Values from experiment

formula	defect level above the valence band (experimental) [eV]
GaP (acceptor, for Si)	0.203
AlN (film, acceptor, heavily Mg-doped, for Mg)	0.63
Si (acceptor, substitutional on Si site, for Al)	0.068
GaAs (acceptor, for Cu)	0.23
GaP (F-43m, zincblende, shallow acceptor, P site, for C)	0.0543
Al2O3 (acceptor, Al site, hole emission energy, for Mg)	0.7
GaN (acceptor, -/0 transition, Ga site, for Ca)	0.5
GaAs (acceptor, for Co)	0.16